Reported measurements

BaCo0.5Fe17.5O27 (P63/mmc, W-type hexaferrite, K1, 77 K) by measurement -> magnetic anisotropy constant -0.004 MJ/m³
MnBi (hexagonal, 77 K) by measurement -> magnetic anisotropy constant -0.01 MJ/m³
Fe3O4 (magnetite, K1, synthetic crystal, 298 K) by measurement -> magnetic anisotropy constant -0.011 MJ/m³
Ni (Fm-3m, fcc, 298 K) by measurement -> magnetic anisotropy constant -0.0057 MJ/m³
CoFe2O4 (spinel, approximate value, 293 K) by measurement -> magnetic anisotropy constant 0.22 MJ/m³
Co0.1Fe2.9O4 (powder, inverse spinel) by measurement -> magnetic anisotropy constant 0.1 MJ/m³
Mn1.11Al0.89 (τ, tetragonal, metastable phase, 72 wt% Mn) by measurement -> magnetic anisotropy constant 1.3 MJ/m³
Fe (film, bcc, in-plane four-fold K1, 12 nm epitaxial film on GaAs(001), 298 K) by measurement -> magnetic anisotropy constant 0.039 MJ/m³
MgFe2O4 (spinel, K1, 293 K) by measurement -> magnetic anisotropy constant -0.0039 MJ/m³
Fe0.1Ni0.9 (473 K) by measurement -> magnetic anisotropy constant -0.0002 MJ/m³
Ni0.7Co0.004Fe2.2O4 (K1, 298 K) by measurement -> magnetic anisotropy constant -0.001 MJ/m³
Sm2Fe17N2.9 (298 K) by measurement -> magnetic anisotropy constant 8.9 MJ/m³
Pr2Fe14B (P42/mnm, 4.2 K) by measurement -> magnetic anisotropy constant 23.5 MJ/m³
Y1.29Ca0.75Sm0.4Lu0.56Fe4.25Ge0.75O12 (Ia-3d, film, garnet, growth-induced uniaxial Ku, epitaxial film, 0.63 um thick) by measurement -> magnetic anisotropy constant 0.00225 MJ/m³
Co0.8Fe2.2O4 (298 K) by measurement -> magnetic anisotropy constant 0.29 MJ/m³
Mg0.5Mn0.51Zn0.42Fe1.57O4 (195 K) by measurement -> magnetic anisotropy constant -0.0017 MJ/m³
Fe (bcc, first cubic anisotropy constant, 4.2 K) by measurement -> magnetic anisotropy constant 0.06 MJ/m³
Fe0.2Ni0.8 (fcc, not quenched; very sensitive to heat treatment, 298 K) by measurement -> magnetic anisotropy constant -0.002 MJ/m³
Ga0.92Mn0.08As (cubic) by measurement -> magnetic anisotropy constant 0.002 MJ/m³
Ni49.2Mn29.6Ga21.2 (5M martensite, uniaxial Ku) by measurement -> magnetic anisotropy constant 0.122 MJ/m³
Mn2Ga (I4/mmm, film, D0_22, uniaxial Ku from Ms and anisotropy field, 298 K) by measurement -> magnetic anisotropy constant 2.35 MJ/m³
Fe (α) by measurement -> magnetic anisotropy constant 0.048 MJ/m³
Co (P63/mmc, film, hcp, 298 K) by measurement -> magnetic anisotropy constant 0.44 MJ/m³
Mg0.072Ti0.50Fe2.428O4 (Fd-3m, spinel, natural crystal, 298 K) by measurement -> magnetic anisotropy constant -0.00126 MJ/m³